Values from experiment

## SiC (P63mc, 4H, deep donor, substitutional, for V)
Lab-measured results
defect level below the conduction band: 1.6 eV

## Si (for Zr)
Lab-measured results
defect level below the conduction band: 0.5 eV

## C (Fd-3m, film, diamond, donor, thermal activation energy, for P)
Lab-measured results
defect level below the conduction band: 0.58 eV

## Si (for K)
Lab-measured results
defect level below the conduction band: 0.073 eV

## InP (deep acceptor, approximate, for Cr)
Lab-measured results
defect level below the conduction band: 0.4 eV

## Si (acceptor, for vacancy-oxygen pair)
Lab-measured results
defect level below the conduction band: 0.17 eV

## SiC (P63mc, 6H, donor, for Cr)
Lab-measured results
defect level below the conduction band: 0.54 eV

## Si (single acceptor, 0/-, for vacancy-oxygen pair)
Lab-measured results
defect level below the conduction band: 0.17 eV

## Si0.95Ge0.05 (-/-- transition, radiation-induced, n-type Sb-doped, for Ge-vacancy pair)
Lab-measured results
defect level below the conduction band: 0.29 eV

## GaAs (Cr d4 (Cr2+) charge state, optical ionization threshold to conduction band, for Cr)
Lab-measured results
defect level below the conduction band: 0.75 eV

## Si (Er and O co-implanted, for Er-O complex)
Lab-measured results
defect level below the conduction band: 0.15 eV

## ZnTe (isoelectronic electron trap, for O)
Lab-measured results
defect level below the conduction band: 0.4 eV

## LiNbO3 (Fe3+ level, inferred from 3.1 eV valence band to Fe3+ absorption, for Fe)
Lab-measured results
defect level below the conduction band: 0.6 eV

## Si (donor, for P)
Lab-measured results
defect level below the conduction band: 0.046 eV

## SiC (film, 4H, donor, cubic site, implanted epilayer, approximate, for P)
Lab-measured results
defect level below the conduction band: 0.093 eV

## GaAs (electron trap E1, bulk defect associated with Ga vacancy, DLTS activation energy, for Ga vacancy)
Lab-measured results
defect level below the conduction band: 0.84 eV